Measured properties

When RbBr (Fm-3m, NaCl type, 298 K) is measured, the elastic constant C12 is 4.8 GPa.

Researchers measured CsI (80 K) and found that its elastic constant C12 is 7.51 GPa.

When MgCO3 (magnesite, 298 K) is measured, the elastic constant C12 is 75.6 GPa.

When Mg1.86Fe0.14SiO4 (olivine, 298 K) is measured, the elastic constant C12 is 66.4 GPa.

Researchers measured Li (195 K) and found that its elastic constant C12 is 11.02 GPa.

When SiO2 (amorphous) is measured, the elastic constant C12 is 16.1 GPa.

When BaTiO3 (tetragonal, constant electric field, 298 K) is measured, the elastic constant C12 is 107 GPa.

Researchers measured NiSO4(H2O)6 (tetragonal, 298 K) and found that its elastic constant C12 is 23.15 GPa.